Experimental results

Na2SiO3 by measurement -> heat capacity 26.9 cal/(mol K)
TaBr5 (298 K) by measurement -> heat capacity 37.216 cal/(mol K)
Y (323 K) by measurement -> heat capacity 6.57 cal/(mol K)
Ag (298 K) by measurement -> heat capacity 5.8 cal/(mol K)
MgCl2(H2O)6 (317 K) by measurement -> heat capacity 76.78 cal/(mol K)
Al (tabulated as Cv, said usable as Cp, 300 K) by measurement -> heat capacity 5.8 cal/(mol K)
NH4NO3 (solid, 273 to 293 K) by measurement -> heat capacity 31.8 cal/(mol K)
CaSO3 (298 K) by measurement -> heat capacity 21.92 cal/(mol K)
Ge (298 K) by measurement -> heat capacity 5.582 cal/(mol K)
SrCO3 (298 K) by measurement -> heat capacity 19.46 cal/(mol K)
SiO2 (cristobalite, 298 K) by measurement -> heat capacity 10.7 cal/(mol K)
Fe (α, 298 K) by measurement -> heat capacity 5.966 cal/(mol K)
Mn5Si3 (298 K) by measurement -> heat capacity 46.715 cal/(mol K)
Mn3O4 (305.35 K) by measurement -> heat capacity 33.46 cal/(mol K)
Zr (300 K) by measurement -> heat capacity 6.066 cal/(mol K)
Ca2B2O5 by measurement -> heat capacity 35.16 cal/(mol K)
S (monoclinic, 273 to 325 K) by measurement -> heat capacity 5.8 cal/(mol K)
GaAs (273.15 K) by measurement -> heat capacity 10.92 cal/(mol K)
GaS (298 K) by measurement -> heat capacity 10.998 cal/(mol K)
Cs2CO3 (298.15 K) by measurement -> heat capacity 29.6 cal/(mol K)
NiFe2O4 (298 K) by measurement -> heat capacity 34.81 cal/(mol K)
Sn (Fd-3m, grey tin, 283.7 K) by measurement -> heat capacity 6.13 cal/(mol K)
Cu (constant pressure, 293 K) by measurement -> heat capacity 5.8 cal/(mol K)
Cr (electrolytic, degassed in vacuum at 1100 C, 291.1 K) by measurement -> heat capacity 5.542 cal/(mol K)
GaAs (298.15 K) by measurement -> heat capacity 11.05 cal/(mol K)
ZnSO4(H2O)7 (goslarite, 282 K) by measurement -> heat capacity 93.7 cal/(mol K)
Ca (273 to 293 K) by measurement -> heat capacity 5.8 cal/(mol K)
AlPO4 (298 K) by measurement -> heat capacity 22.27 cal/(mol K)
Rb (bcc, 293 K) by measurement -> heat capacity 7.3 cal/(mol K)
CaAl2Si2O8 (hexagonal, 298 K) by measurement -> heat capacity 49.76 cal/(mol K)
MgS (298.15 K) by measurement -> heat capacity 10.19 cal/(mol K)
Cu (298 K) by measurement -> heat capacity 5.836 cal/(mol K)